Measured properties

Experiment gives TiO2 (I41/amd, anatase, approximate value, 50 K) an electron mobility of 600 cm²/(V s).
Experiments find that In2O3 (film, 4.7e+20 carriers per cm³, no dopant listed, thermally evaporated) has an electron mobility of 74 cm²/(V s).
Experiment gives Ag (high-purity metal) an electron mobility of 57 cm²/(V s).
Experiments find that In2O3 (film, Cr-doped, sol-gel, Hall) has an electron mobility of 1.43 cm²/(V s).
Experiments find that ZnS (guide value for pure material, 298 K) has an electron mobility of 140 cm²/(V s).
Experiment gives Sn (α, 300 K) an electron mobility of 1200 cm²/(V s).
Experiments find that InP (F-43m, zincblende, low doping, 298 K) has an electron mobility of 4600 cm²/(V s).
Experiment gives InN (film, 1.8e+17 carriers per cm³) an electron mobility of 3010 cm²/(V s).